In the laboratory, InSb (approximate value, 300 K) shows an electron mobility of 78000 cm²/(V s).
According to lab measurements, Gd0.22Y0.78N (film, 6.4e+20 carriers per cm³, Hall, 298 K) has an electron mobility of 19.2 cm²/(V s).
According to lab measurements, Si (n-type, doping 1e17 per cm3) has an electron mobility of 700 cm²/(V s).
According to lab measurements, GaAs (2e+15 carriers per cm³, n-type, vapour phase grown, 300 K) has an electron mobility of 8800 cm²/(V s).
In the laboratory, Sn (Fd-3m, α, peak value, 4.2 K) shows an electron mobility of 80800 cm²/(V s).
In the laboratory, Ge (typical values, 300 K) shows an electron mobility of 3600 cm²/(V s).
According to lab measurements, Si (intrinsic (undoped), 300 K) has an electron mobility of 1350 cm²/(V s).
In the laboratory, GaN (P63mc, 2H, lightly doped, in the basal plane, 298 K) shows an electron mobility of 990 cm²/(V s).